Reported measurements

[measured] TiO2 (film, 50 nm thick ALD film, from frequency and Q-factor shifts): Young's modulus = 97 GPa